For PbSb, the bandgap is zero.

Caesium antimonide (Cs3Sb) (E_g = 1.6 eV) is a semiconductor.

Antimony telluroiodide (SbTeI) has a 1.28 eV bandgap.

Zinc monoantimonide (E_g = 0.56 eV) is a semiconductor.